Band gap
- chromium silicon tritelluride: 0.4 eV
- chromium monoboride (CrB): 0 eV
- Cr23C6: 0 eV
- copper(I) chromite: 3.2 eV
- Cr3B4: 0 eV
- chromium vanadate (CrVO4): 2.6 eV